composition	heat capacity (measured) [cal/(mol K)]
Ag2SiO3 (amorphous, 298 K)	30.36
AlBr3 (298 K)	24
Zr (298.15 K)	6.186
AuPb2 (298 K)	20.107
K2SiO3 (298 K)	28.371
FePO4(H2O)2 (298 K)	43.15
BaI2 (298.15 K)	18.52
CoSO4(H2O)7 (constant value given for the temperature range, 286 to 303 K)	96